W (single-mechanism slope from data at two temperatures, for W, 1705 to 2500 K) by measurement -> diffusion prefactor D0 0.618 cm²/s
ZnSb (polycrystal, lattice term, above 400 C, for Sb, 673 to 773 K) by measurement -> diffusion prefactor D0 30 cm²/s